Experimental results

formula & method & unit cell \\
\hline
RuPS (arsenopyrite type, 298 K) & experiment & c = 5.819 Å \\
Cd2GeSe2Te2 (hexagonal) & experiment & a = 5.69 Å, c = 11.32 Å \\
Ca3Li0.25Nb1.75Ga3O12 (Ia-3d, garnet, composition is that of the melt) & experiment & a = 12.541 Å \\
(NH4)Fe3(SO4)2(OH)6 (ammoniojarosite, synthetic) & experiment & c = 17.448 Å \\
BaTiO3 (film, 300 nm sputtered film on LaNiO3-buffered Si, in-plane compressive strain) & experiment & a = 3.982 Å, c = 4.053 Å \\
Tl0.5Pb0.5Sr2CaCu2O7 (P4/mmm, tetragonal) & experiment & a = 3.802 Å, c = 12.107 Å \\
Rh0.39Cr0.61 (ε hcp, quenched from 800 C) & experiment & a = 2.665 Å, c = 4.281 Å \\
WTe2 (orthorhombic WTe2 type) & experiment & a = 6.27 Å \\